Values from experiment

- ThSe2 (powder, PbCl2 type): unit cell (measured) a = 4.42 Å, b = 7.61 Å, c = 9.07 Å
- Cr7C3 (P31c, trigonal): unit cell (measured) a = 13.98 Å, c = 4.523 Å